Laboratory data

Si3N4 (amorphous, film) | measured | linear thermal expansion coefficient 3.2 10⁻⁶/K
Mg (hexagonal, along c, 293 to 373 K) | measured | linear thermal expansion coefficient 26.4 10⁻⁶/K